Measured properties

Task: give the experimental result for Al2O3 (ceramic).
Answer: Knoop hardness 16 GPa

Task: give the experimental result for HfC (Fm-3m, NaCl type, load 0.1 kgf).
Answer: Knoop hardness 22.76 GPa